Measured properties

NiF2 was studied experimentally, and its melting point equals 1747 K.
As measured, Li8Zr3Si5O20 is found to have a melting point of 1425 K.
As measured, Mn (I) is found to have a melting point of 1517 K.
BaO (cubic, approximate) was studied experimentally, and its melting point equals 2293 K.
As measured, Hf (Im-3m, β (bcc)) is found to have a melting point of 2506 K.
N2H5NO3 (monoclinic) was studied experimentally, and its melting point equals 343.15 K.
Ni3Sn2 was studied experimentally, and its melting point equals 1537 K.
As measured, Mo (Im-3m, bcc) is found to have a melting point of 2893 K.
As measured, Sm (cI) is found to have a melting point of 1345 K.
Ni2Si was studied experimentally, and its melting point equals 1560 K.
As measured, S (α (orthorhombic, S8 rings), rapid heating, avoiding transformation to monoclinic form) is found to have a melting point of 385 K.
BBr3 was studied experimentally, and its melting point equals 227.3 K.
Sn (body-centred tetragonal) was studied experimentally, and its melting point equals 505 K.
Ag2S (cubic f.c.) was studied experimentally, and its melting point equals 1103 K.
W2C was studied experimentally, and its melting point equals 3023 K.
As measured, AgInTe2 (I-42d, chalcopyrite) is found to have a melting point of 960 K.